Eg(Li4CdSn2S7) = 2.59 eV.

How wide is the gap in Cu2CdGeSe4? It's approximately 1.2 eV.